When NaUF5 (R-3, rhombohedral) is measured, the density is 5.81 g/cm³.
When Ni2Si is measured, the density is 7.89 g/cm³.
When NaIn(NCN)2 (orthorhombic, calculated from X-ray cell) is measured, the density is 3.479 g/cm³.
When ZnSe is measured, the density is 5.3 g/cm³.
Researchers measured Sr (Im-3m, γ, bcc, high-temperature phase, actual measurement temperature unclear) and found that its density is 2.52 g/cm³.
Researchers measured Nd (293 K) and found that its density is 6.97 g/cm³.
When KBa2SnS4Br (orthorhombic, calculated from X-ray cell) is measured, the density is 3.926 g/cm³.
When AlAs (F-43m, zincblende, 300 K) is measured, the density is 3.73 g/cm³.
When Ga (298 K) is measured, the density is 5.908 g/cm³.
Researchers measured Sm2O2SO4 (directly measured density, not X-ray) and found that its density is 6.5 g/cm³.
When SiO2 (α-quartz (high-temperature form), high-temperature form, at about 573 C transition) is measured, the density is 2.533 g/cm³.
Researchers measured GaTe (438 K) and found that its density is 5.42 g/cm³.